Measured properties

formula, source, unit cell
Na5K1.5Ca(Al6Si6O24)(SO4)(OH)0.5(H2O) (alloriite), experimental, "a = 12.892 Å, c = 21.34 Å"
"SmRh4B4 (P42/nmc, CeCo4B4 type)", experimental, "a = 5.312 Å, c = 7.43 Å"